Nd(BrO3)3(H2O)9 | experimental | unit cell a = 11.75 Å, c = 6.77 Å